Measured properties

As measured, Cu (sublimation energy) is found to have a cohesive energy of 3.5 eV per atom.

As measured, HfN (Fm-3m, NaCl type) is found to have a cohesive energy of 8 eV per atom.

As measured, Zr (hcp) is found to have a cohesive energy of 6.3 eV per atom.

As measured, MoO2 (heat of atomization of crystalline solid) is found to have a cohesive energy of 6 eV per atom.

As measured, PdCl2 is found to have a cohesive energy of 2.8 eV per atom.

Be (0 K) was studied experimentally, and its cohesive energy equals 3.3 eV per atom.

As measured, Tc (P63/mmc, hcp) is found to have a cohesive energy of 6.8 eV per atom.

U (orthorhombic) was studied experimentally, and its cohesive energy equals 5.5 eV per atom.

As measured, TiC (sum of elemental cohesive energies and formation heat) is found to have a cohesive energy of 7.1 eV per atom.

V2O5 (atomization enthalpy at 298 K, from measured heats, 298 K) was studied experimentally, and its cohesive energy equals 5.7 eV per atom.

C (0 K) was studied experimentally, and its cohesive energy equals 7.4 eV per atom.

As measured, Cd (P63/mmc, hcp) is found to have a cohesive energy of 1.2 eV per atom.

As measured, AlN (P63mc, wurtzite) is found to have a cohesive energy of 5.8 eV per atom.

As measured, Ge (sublimation energy) is found to have a cohesive energy of 4 eV per atom.

As measured, HfO2 is found to have a cohesive energy of 7.8 eV per atom.

Rb2Se was studied experimentally, and its cohesive energy equals 2.8 eV per atom.